Laboratory data

BaTiO3 (dc, 423 K) by measurement -> breakdown field 0.01 MV/cm
BN (hexagonal, pyrolytic, porosity below 5%) by measurement -> breakdown field 2 MV/cm
SiO2 (amorphous, approximate, 298 K) by measurement -> breakdown field 10 MV/cm
PbTiO3 (film, propagating breakdown) by measurement -> breakdown field 0.5 MV/cm
RbCl (d.c., 298 K) by measurement -> breakdown field 0.83 MV/cm
Al2O3 (ceramic, DC, 99.8% Al2O3, 4% closed porosity, 293 K) by measurement -> breakdown field 0.44 MV/cm
Al2O3 (ceramic) by measurement -> breakdown field 0.18 MV/cm
CaCu3Ti4O12 (ceramic, 96% dense, as-sintered in air, 31 um grains, grain-boundary barrier limited) by measurement -> breakdown field 0.00112 MV/cm